Reported measurements

Mg80Y5Ni15 (amorphous, metallic glass ribbon) | lab-measured | Vickers hardness 224 kgf/mm²
W2N (cubic) | lab-measured | Vickers hardness 1200 kgf/mm²
Cu47Zr47Al6 (amorphous, bulk metallic glass) | lab-measured | Vickers hardness 580 kgf/mm²
Mo | lab-measured | Vickers hardness 234 kgf/mm²
MoSi2 | lab-measured | Vickers hardness 1260 kgf/mm²
TiN (cubic) | lab-measured | Vickers hardness 3000 kgf/mm²
Mg (polycrystal, hot extruded, microhardness) | lab-measured | Vickers hardness 38.9 kgf/mm²
Fe3Al (Fm-3m, D03, annealed 100 h at 750 K) | lab-measured | Vickers hardness 308 kgf/mm²
Ag3SbS3 (pyrargyrite, natural mineral, mean, parallel to cleavage) | lab-measured | Vickers hardness 106 kgf/mm²
Mo0.988Pt0.012 (411 K) | lab-measured | Vickers hardness 295 kgf/mm²
TlCu5SbS2 (rohaite, 25 g load) | lab-measured | Vickers hardness 94 kgf/mm²
Rh0.9Cu0.1 (microhardness, HV0.02) | lab-measured | Vickers hardness 373 kgf/mm²
Ta0.99W0.01 (polycrystal, HV1, wire annealed 1140 °C 35 min) | lab-measured | Vickers hardness 162 kgf/mm²
TiC (Fm-3m, rocksalt, 1073 K) | lab-measured | Vickers hardness 450 kgf/mm²
Cr3C2 (50 g load) | lab-measured | Vickers hardness 1350 kgf/mm²
Pt0.442Rh0.558 (annealed) | lab-measured | Vickers hardness 100 kgf/mm²
Ag (fcc, 298 K) | lab-measured | Vickers hardness 25 kgf/mm²
SiC (ceramic, HV1 load) | lab-measured | Vickers hardness 2900 kgf/mm²
SiC (ceramic, 97% dense) | lab-measured | Vickers hardness 2400 kgf/mm²
NaCl | lab-measured | Vickers hardness 26 kgf/mm²
ZrC (Fm-3m, B1) | lab-measured | Vickers hardness 2600 kgf/mm²
Pt0.95Mo0.05 (annealed at 1100 C) | lab-measured | Vickers hardness 117 kgf/mm²
Nb2Be19 (2.5 kg load, 298 K) | lab-measured | Vickers hardness 1050 kgf/mm²
Al2O3 (ceramic, about 99.6% pure alumina substrate) | lab-measured | Vickers hardness 1600 kgf/mm²
W2B5 | lab-measured | Vickers hardness 2646 kgf/mm²
Mo2B | lab-measured | Vickers hardness 2500 kgf/mm²
UB2 (P6/mmm, AlB2 type) | lab-measured | Vickers hardness 1390 kgf/mm²
SiO2 (quartz) | lab-measured | Vickers hardness 1150 kgf/mm²
Ta | lab-measured | Vickers hardness 89 kgf/mm²
NiS (R3m, millerite, 20 g load) | lab-measured | Vickers hardness 179 kgf/mm²
Co2B | lab-measured | Vickers hardness 1150 kgf/mm²
W ((110) face, 400 g load, zone melted) | lab-measured | Vickers hardness 373 kgf/mm²